compound & method & static permittivity \\
\hline
K4Sr21Nb54O158 (tetragonal tungsten bronze, polydomain, at 15 kHz, along c, 295 K) & experiment & 1500 \\